Ni (polycrystal, for Cr, 1373 to 1543 K) | measured | activation energy of diffusion 272.6 kJ/mol